compound	core-level binding energy (measured) [eV]
CaCO3 (R-3c, calcite, 2p3/2, untreated mineral surface, for Ca)	346.48
InSb (3d5/2, for In)	444.1
SnO (O 1s, for O)	529.8
EuSO4 (3d5/2, Eu(II) signal, relative to vacuum level, for Eu)	1130.8
Cu (3s, relative to Fermi level, for Cu)	122.9
Si (polycrystal, Si 2p, elemental Si under native oxide, referenced to C 1s at 284.6 eV, for Si)	99.1
Y0.80Ca0.20MnO3 (2p3/2, C 1s at 284.8 eV, for Ca)	347.2
ZnO (O 1s, under Pt contact layer, for O)	530.5